Laboratory data

By experiment, one obtains for CaFe12O19 (P63/mmc, M-type hexagonal ferrite (magnetoplumbite)) a Curie temperature of 445 °C.
By experiment, one obtains for Ba0.75Ca0.25Fe12O19 (powder) a Curie temperature of 430 °C.
Measurements on Fe78Si9B13 (amorphous) yield a Curie temperature of 395 °C.
Measurements on Fe0.482Ni0.518 yield a Curie temperature of 520 °C.
By experiment, one obtains for Co0.926Ti0.074 (α) a Curie temperature of 916 °C.
Measurements on (CuO)22.5(ZnO)27.5(Fe2O3)50 (ceramic) yield a Curie temperature of 90 °C.
By experiment, one obtains for Mn0.45Ni0.10Al0.45 (Pm-3m, kappa phase (CsCl type)) a Curie temperature of 197 °C.
By experiment, one obtains for Fe (99.5% engineering iron) a Curie temperature of 770 °C.
By experiment, one obtains for Co0.1Fe2.9O4 (powder, inverse spinel) a Curie temperature of 580 °C.
By experiment, one obtains for Ni50.0Mn29.0Ga21.0 a Curie temperature of 94 °C.
By experiment, one obtains for MgFe2O4 (spinel, fraction 0.16 of A sites occupied by Mg) a Curie temperature of 372 °C.
By experiment, one obtains for Fe (α) a Curie temperature of 770 °C.